composition & method & Néel temperature [K] \\
\hline
Tb (α, hcp, paramagnetic to antiferromagnetic; ferromagnetic below 220.15 K) & experiment & 229.15 \\
NdPt4Ge12 (filled skutterudite, upper of two transitions, second at 0.58 K) & experiment & 0.67 \\
Ce3Pd20Si6 (Fm-3m, Cr23C6 type, presumably antiferromagnetic, sample dependent) & experiment & 0.15 \\
Dy (P63/mmc, hcp) & experiment & 176 \\
DyFeO3 (perovskite, approximate value) & experiment & 650 \\
BaFe2(As0.75P0.25)2 (spin-density-wave transition) & experiment & 49 \\
CeOs4Sb12 (skutterudite, zero magnetic field) & experiment & 0.9 \\
FeVO4 & experiment & 22 \\
YbMnO3 (orthorhombic, Yb moment ordering, not Mn; approximate) & experiment & 2 \\
La2CuO4 (orthorhombic, approximate) & experiment & 290 \\
UNi2Al3 & experiment & 4.5 \\
NiO (nonstoichiometric Ni-deficient Ni(1-δ)O, prepared at 400 C, in 7 T field) & experiment & 480 \\